| formula | Curie-Weiss temperature [K], experimental |
|---|---|
| CeCuGa3 (I4mm, polycrystal, BaNiSn3 type, modified Curie-Weiss fit above 100 K) | -18 |
| NdZnSi (P6/mmm, AlB2 type) | 30 |
| YbPdSb (F-43m, MgAgAs type) | -9 |
| MnCl2(H2O)4 (monoclinic) | -1.8 |